Experimental results

Researchers measured Si (for O, 673 to 1673 K) and found that its diffusion prefactor D0 is 0.21 cm²/s.
When Fe (Im-3m, α, for O) is measured, the diffusion prefactor D0 is 0.0372 cm²/s.
Researchers measured U0.9035Nb0.0965 (for U, 1073 to 1313 K) and found that its diffusion prefactor D0 is 0.000166 cm²/s.
Researchers measured Ag (for Au, 923 to 1223 K) and found that its diffusion prefactor D0 is 0.262 cm²/s.
When CaF2 (for Ca, 1260 to 1519 K) is measured, the diffusion prefactor D0 is 5350 cm²/s.
When Pd0.8Ag0.2 (for H) is measured, the diffusion prefactor D0 is 0.0109 cm²/s.
When Ta (for Mo) is measured, the diffusion prefactor D0 is 0.0018 cm²/s.
Researchers measured Fe (Fm-3m, γ, for C) and found that its diffusion prefactor D0 is 0.15 cm²/s.
Researchers measured Si (intrinsic doping, inert ambient, for As, 1273 to 1573 K) and found that its diffusion prefactor D0 is 24 cm²/s.
Researchers measured V (Im-3m, bcc, for V) and found that its diffusion prefactor D0 is 0.014 cm²/s.
Researchers measured Ti (polycrystal, β, first term (A1) of two-exponential fit, for Ni, 1203 to 1923 K) and found that its diffusion prefactor D0 is 2 cm²/s.
When Cu (α, Cu-Be interdiffusion in Cu-rich solid solution, for Be, 823 to 1113 K) is measured, the diffusion prefactor D0 is 0.19 cm²/s.
Researchers measured Fe (austenite, fcc, interstitial solute, for C) and found that its diffusion prefactor D0 is 0.25 cm²/s.
When W (for W) is measured, the diffusion prefactor D0 is 42.8 cm²/s.
When Ni (self-diffusion in pure Ni, for Ni) is measured, the diffusion prefactor D0 is 1.27 cm²/s.
When NaCl (for Zn, 810 to 1000 K) is measured, the diffusion prefactor D0 is 0.04 cm²/s.
When Pr (polycrystal, α, for Fe, 885 to 1060 K) is measured, the diffusion prefactor D0 is 0.0021 cm²/s.
Researchers measured Ge (for O, 924 to 1124 K) and found that its diffusion prefactor D0 is 0.4 cm²/s.
Researchers measured Co0.452Ga0.548 (polycrystal, for Co) and found that its diffusion prefactor D0 is 97.6 cm²/s.
Researchers measured CdTe (for In, 723 to 1273 K) and found that its diffusion prefactor D0 is 0.41 cm²/s.
Researchers measured Ag0.954Sb0.046 (for Ag) and found that its diffusion prefactor D0 is 0.0074 cm²/s.
Researchers measured Ag (fcc, for Au) and found that its diffusion prefactor D0 is 0.26 cm²/s.
Researchers measured CsI (for Xe, 420 to 770 K) and found that its diffusion prefactor D0 is 0.57 cm²/s.
Researchers measured Si (interstitial diffusion, fit to combined high- and low-temperature data, for Mn, 293 to 1473 K) and found that its diffusion prefactor D0 is 0.0013 cm²/s.
Researchers measured Ta (for N, 323 to 2273 K) and found that its diffusion prefactor D0 is 0.0123 cm²/s.
Researchers measured Fe (α, chemical diffusion, 1.9-3.6 at.% Mo, for Mo, 1203 to 1533 K) and found that its diffusion prefactor D0 is 3.467 cm²/s.
When Ni0.451Al0.549 (β, for In, 1273 to 1673 K) is measured, the diffusion prefactor D0 is 1.02e-07 cm²/s.
Researchers measured Nb (for C, 2193 to 2613 K) and found that its diffusion prefactor D0 is 0.026 cm²/s.
Researchers measured Si (for As) and found that its diffusion prefactor D0 is 22.9 cm²/s.
Researchers measured Ti (polycrystal, β, high-energy term of two-exponential fit, for Mn, 1203 to 1923 K) and found that its diffusion prefactor D0 is 12 cm²/s.
Researchers measured KAlSi3O8 (orthoclase, for K) and found that its diffusion prefactor D0 is 16.1 cm²/s.
Researchers measured Mg2SiO4 (olivine, M1 site, intrinsic region, for Fe, along c, 1398 to 1473 K) and found that its diffusion prefactor D0 is 0.056 cm²/s.